Experimental results

formula & method & density [g/cm³] \\
\hline
Fe2(SO4)3 & experiment & 3.09 \\